Reported measurements

Researchers measured Ti12Fe52Si36 (τ3, hexagonal) and found that its unit cell is a = 16.97 Å, c = 31.79 Å.

When Co2.8Cr0.2O4 (Fd-3m, spinel) is measured, the unit cell is a = 8.11 Å.

When U (β (tetragonal)) is measured, the unit cell is a = 10.758 Å, c = 5.656 Å.

Researchers measured KF (Fm-3m, rocksalt) and found that its unit cell is a = 5.328 Å.

Researchers measured Ag1.6Li0.3Al10.7O17 (R-3m, film, β''-Al2O3 type, single-crystal film) and found that its unit cell is a = 5.604 Å, c = 33.46 Å.

Researchers measured SrPd2Sb2 (P4/nmm, room-temperature form, CaBe2Ge2 type) and found that its unit cell is a = 4.649 Å, c = 10.625 Å.

When Ba8.00Ga15.66In0.20Sn30.14 (I-43m, 3.8e+19 carriers per cm³, type-VIII clathrate, n-type, 300 K) is measured, the unit cell is a = 11.612 Å.

Researchers measured SnBi4Te7 (trigonal) and found that its unit cell is a = 4.404 Å.

When LaZr0.5Mg0.5O3 (perovskite, cubic or pseudocubic cell) is measured, the unit cell is a = 4.06 Å.

When CuS (P63/mmc, covellite) is measured, the unit cell is a = 3.796 Å, c = 16.36 Å.

Researchers measured In2S3 (cubic, low-temperature) and found that its unit cell is a = 5.37 Å.

When CuMn2O4 (Fd-3m) is measured, the unit cell is a = 8.362 Å.